By experiment, one obtains for Zn2MnSiO4(OH)2 (hodgkinsonite) a density of 3.91 g/cm³.

By experiment, one obtains for Ga (Cmce, orthorhombic, 302.8 K) a density of 5.9037 g/cm³.

Measurements on LiNbO3 (ferroelectric, trigonal) yield a density of 4.612 g/cm³.

By experiment, one obtains for Dy (hexagonal, 298 K) a density of 8.55 g/cm³.

By experiment, one obtains for C (amorphous, film, diamond-like carbon, filtered arc, 85% sp3) a density of 3 g/cm³.

By experiment, one obtains for Er2SnSe4 (hexagonal) a density of 6.54 g/cm³.

By experiment, one obtains for CaF2 (Fm-3m, fluorite, X-ray density) a density of 3.186 g/cm³.

Measurements on SiC (reinforcement filament or whisker, from specific gravity) yield a density of 3.2 g/cm³.

By experiment, one obtains for NiSi2 (300 K) a density of 4.8 g/cm³.

Measurements on CaAlB3O7 (johachidolite) yield a density of 3.37 g/cm³.

By experiment, one obtains for ErAl2 a density of 6.203 g/cm³.

Measurements on PdSb (P63/mmc, sudburyite, directly measured) yield a density of 9.37 g/cm³.